Laboratory data

Q: What monoclinic angle β has been measured for K0.70Sn2.70Bi11.30Se20?
A: 117 °.